Values from experiment

| composition | unit cell, lab-measured |
|---|---|
| Ni2InP (monoclinic) | a = 6.81 Å, b = 5.29 Å, c = 12.8 Å |
| K2PtCl6 (Fm-3m, K2PtCl6 type) | a = 9.73 Å |